Values from experiment

By experiment, one obtains for Na0.5Bi4.5Ti4O15 (ceramic, 0.1 Mn-doped, ordinarily fired) a piezoelectric coefficient d33 of 16 pC/N.

By experiment, one obtains for PbMg0.2233Nb0.4467Ti0.33O3 (poled, small signal, laboratory grade) a piezoelectric coefficient d33 of 2820 pC/N.

Measurements on BaTiO3 (tetragonal, engineered neutral domains, domain size 6 um, along [111], 298 K) yield a piezoelectric coefficient d33 of 331 pC/N.

By experiment, one obtains for Na0.49745K0.48755Bi0.015Nb0.97Ti0.03O3 (ceramic, perovskite, sintered at 1100 C for 3 h) a piezoelectric coefficient d33 of 155 pC/N.